Laboratory data

Experiment gives Fe(OH)2 (298 K) a standard entropy of 22 cal/(mol K).